Reported measurements

## Mn3Zn0.96N (polycrystal, M_NTE antiferromagnetic antiperovskite, 125 to 185 K)
Measured results
linear thermal expansion coefficient: -0.14 10⁻⁶/K

## Mg (99.97 wt% Mg, cast)
Measured results
linear thermal expansion coefficient: 26 10⁻⁶/K